{"formula": "K6BAl4Si6O20(OH)4Cl (P-421c, kalborsite, average of range 733-897)", "source": "experimental", "Vickers hardness [kgf/mm²]": 838}
{"formula": "FeZn7 (δ1, HV0.05, middle of δ1 layer in hot-dip galvanized coating)", "source": "experimental", "Vickers hardness [kgf/mm²]": 284}
{"formula": "Ti (polycrystal, 3N purity, 340 ppm O, 500 g load)", "source": "experimental", "Vickers hardness [kgf/mm²]": 116.4}
{"formula": "Ti (electrochemically deoxidised, about 10-20 ppm O, 298 K)", "source": "experimental", "Vickers hardness [kgf/mm²]": 64}
{"formula": "TiN (film, HV 0.05 load, coating)", "source": "experimental", "Vickers hardness [kgf/mm²]": 2756}
{"formula": "Cr", "source": "experimental", "Vickers hardness [kgf/mm²]": 220}
{"formula": "Pd (Fm-3m, fcc, annealed)", "source": "experimental", "Vickers hardness [kgf/mm²]": 38}
{"formula": "Ni (film, electrodeposited, chloride-acetate bath)", "source": "experimental", "Vickers hardness [kgf/mm²]": 350}
{"formula": "PuSn3", "source": "experimental", "Vickers hardness [kgf/mm²]": 130}
{"formula": "Mo2B5 (hexagonal)", "source": "experimental", "Vickers hardness [kgf/mm²]": 2350}
{"formula": "Pt (99.99%, vacuum annealed 3 h at 1300 C, 473 K)", "source": "experimental", "Vickers hardness [kgf/mm²]": 53}
{"formula": "Au (natural mineral, mean of reported values)", "source": "experimental", "Vickers hardness [kgf/mm²]": 65}
{"formula": "Zr0.92Ho0.08O1.96 (polycrystal, tetragonal, arc-melted, 50 g load, nominal composition)", "source": "experimental", "Vickers hardness [kgf/mm²]": 1700}
{"formula": "KCl", "source": "experimental", "Vickers hardness [kgf/mm²]": 17.7}
{"formula": "Ca4Mn3O3(CO3)(BO3)3 (gaudefroyite, approximate value, VHN 50 load)", "source": "experimental", "Vickers hardness [kgf/mm²]": 840}
{"formula": "MoS2 ((100) face)", "source": "experimental", "Vickers hardness [kgf/mm²]": 900}